Experiments find that YF3 has a heat capacity of 95.2 J/(mol K).

Experiment gives Ni (mean over the temperature range, 273 to 378 K) a heat capacity of 26.5 J/(mol K).

Experiment gives MgF2 (polycrystal, 300 K) a heat capacity of 63.6 J/(mol K).

Experiment gives Li (298 K) a heat capacity of 24.9 J/(mol K).

Experiment gives V2C (300 K) a heat capacity of 58.68 J/(mol K).

Experiments find that Al has a heat capacity of 24 J/(mol K).

Experiments find that Th (298 K) has a heat capacity of 26 J/(mol K).

Experiments find that V (Im-3m, bcc) has a heat capacity of 24.48 J/(mol K).

Experiments find that Pb (296 K) has a heat capacity of 29 J/(mol K).

Experiment gives K2SO4 (298 K) a heat capacity of 129.9 J/(mol K).

Experiments find that W (300 K) has a heat capacity of 24.38 J/(mol K).

Experiment gives PbSO4 (298 K) a heat capacity of 104.3 J/(mol K).